Reported measurements

As measured, TiO2 (P42/mnm, powder, rutile, annealed in dry O2, extrinsic (100-200 ppm Al2O3), for O, 983 to 1573 K) is found to have a diffusion prefactor D0 of 0.002 cm²/s.
Al (for H) was studied experimentally, and its diffusion prefactor D0 equals 0.000175 cm²/s.
As measured, Nb0.07U0.93 (interdiffusion, for Nb-U, 966 to 1298 K) is found to have a diffusion prefactor D0 of 0.000163 cm²/s.
As measured, Fe0.15Ti0.85 (polycrystal, for Nb, 1123 to 1373 K) is found to have a diffusion prefactor D0 of 9.9 cm²/s.
As measured, Fe (Im-3m, δ, for Fe, 1680 to 1788 K) is found to have a diffusion prefactor D0 of 6.3 cm²/s.
As measured, CaTiSiO5 (titanite, for He) is found to have a diffusion prefactor D0 of 60 cm²/s.
Nb (for Nb, 1973 to 2373 K) was studied experimentally, and its diffusion prefactor D0 equals 1.3 cm²/s.
As measured, Cu (for Ga, 1153 to 1351 K) is found to have a diffusion prefactor D0 of 0.52 cm²/s.